Values from experiment

As measured, Li0.18La0.61TiO3 (polycrystal, for Li, 373 to 523 K) is found to have an activation energy of ionic conduction of 25 kJ/mol.